Experimental results

composition, source, unit cell
"KAlSi2O6 (leucite, tetragonal)", measured, "a = 12.98 Å, c = 13.68 Å"
"MoF6 (orthorhombic, 253 K)", measured, "a = 9.65 Å, b = 8.68 Å, c = 5.05 Å"